- Y2.7Yb0.3Al5O12 (Ia-3d, garnet, 10 at% Yb, approximate): heat capacity (experimental) 390 J/(mol K)